Experimental results

Fe2O3 (hematite, 1273 K) was studied experimentally, and its linear thermal expansion coefficient equals 12 10⁻⁶/K.

As measured, PrCrO3 (perovskite, mean, room temperature to 900 C, 298 to 1173 K) is found to have a linear thermal expansion coefficient of 8.5 10⁻⁶/K.